In the laboratory, ZnO (donor, for Al) shows a defect level below the conduction band of 54.8 meV.
In the laboratory, ZnSe (donor, for F) shows a defect level below the conduction band of 28.2 meV.
In the laboratory, InSb (shallow donor, Sb site, 1s ground state, for Te) shows a defect level below the conduction band of 0.6 meV.
In the laboratory, Ge (donor, in liquid He, from fit of low-field Landau-level oscillations, for Te) shows a defect level below the conduction band of 93.5 meV.
According to lab measurements, GaN (film, donor, residual impurity, for O) has a defect level below the conduction band of 33.2 meV.
According to lab measurements, Si (donor, second S centre (S'), thermal ionisation energy, for S) has a defect level below the conduction band of 102 meV.
In the laboratory, Si (double donor, first donor level (0/+), for S) shows a defect level below the conduction band of 318 meV.
According to lab measurements, AlN (film, donor, thermal activation energy, for Si) has a defect level below the conduction band of 86 meV.
According to lab measurements, In2O3 (shallow muonium donor, activation energy from ionisation fit, for Mu) has a defect level below the conduction band of 47 meV.
According to lab measurements, Ge (double donor, singly ionised state D+ (+/++), substitutional, for S) has a defect level below the conduction band of 590 meV.
In the laboratory, CuInSe2 (donor, from donor-acceptor pair peak, for In on Cu antisite) shows a defect level below the conduction band of 25 meV.
In the laboratory, SiC (P63mc, 6H, donor, hexagonal-like site, for N) shows a defect level below the conduction band of 85 meV.
In the laboratory, GaN (donor, activation energy, for Si) shows a defect level below the conduction band of 17 meV.
In the laboratory, SiC (P63mc, 4H, donor, for P) shows a defect level below the conduction band of 54 meV.
According to lab measurements, Ge (donor, substitutional, for As) has a defect level below the conduction band of 14.04 meV.
According to lab measurements, Ge (donor, shallower of two levels, for O) has a defect level below the conduction band of 40 meV.
According to lab measurements, Si (neutral donor pair, 1s(A1g) ground state, for S2 pair) has a defect level below the conduction band of 187.5 meV.
According to lab measurements, Si (double donor, 0/+, for thermal donor A) has a defect level below the conduction band of 69.1 meV.
According to lab measurements, GaAs (zincblende, donor, Ga site, 1s ground state, for Si) has a defect level below the conduction band of 5.84 meV.